Values from experiment

Researchers measured K2SO4 (Pnma, arcanite, orthorhombic) and found that its density is 2.662 g/cm³. Researchers measured PuH3 (hexagonal) and found that its density is 9.608 g/cm³.